[experimental] SiO2 (quartz, in the basal plane, 298 K): linear thermal expansion coefficient = 13.65 10⁻⁶/K
[experimental] Pu (C2/m, β, body-centered monoclinic, high-temperature phase): linear thermal expansion coefficient = 42 10⁻⁶/K
[experimental] BeO (ceramic, 99.5% BeO co-fired tape, 298 to 473 K): linear thermal expansion coefficient = 6.4 10⁻⁶/K
[experimental] Ti2AlN (average over a and c axes): linear thermal expansion coefficient = 8.1 10⁻⁶/K
[experimental] NbC (Fm-3m, B1 (rock salt)): linear thermal expansion coefficient = 6.65 10⁻⁶/K
[experimental] PbS (cubic, temperature range uncertain): linear thermal expansion coefficient = 20.4 10⁻⁶/K
[experimental] SiC (ceramic, sintered, 298 to 1273 K): linear thermal expansion coefficient = 4 10⁻⁶/K
[experimental] CsI (Pm-3m, CsCl structure, 300 K): linear thermal expansion coefficient = 46.6 10⁻⁶/K
[experimental] BN: linear thermal expansion coefficient = 1.2 10⁻⁶/K
[experimental] Cr0.264Fe0.736 (well-annealed, provisional values, 650 K): linear thermal expansion coefficient = 11.5 10⁻⁶/K
[experimental] Eu (293 K): linear thermal expansion coefficient = 41 10⁻⁶/K
[experimental] NH4H2AsO4 (tetragonal, paraelectric, along a, 293 K): linear thermal expansion coefficient = 28 10⁻⁶/K